Q: What bond length has been measured for WO3 (Pnma, orthorhombic, shortest of six in distorted octahedron, high-temperature phase, for W-O)?
A: 1.81 Å.

Task: give the experimental result for ICl (α, second of two non-equivalent molecules, for I-Cl).
Answer: bond length 2.44 Å